Experiment gives Eu (bcc) a melting point of 1090 K.
Experiments find that Na2.82AlF5.82 has a melting point of 1280 K.
Experiments find that TlCl has a melting point of 702 K.
Experiment gives As2Te3 (C2/m, monoclinic) a melting point of 648 K.
Experiments find that CsN3 has a melting point of 599 K.
Experiments find that Al (99+% purity) has a melting point of 930 K.
Experiment gives Al(NO3)3(H2O)9 (incongruent) a melting point of 345 K.
Experiment gives Pa a melting point of 1900 K.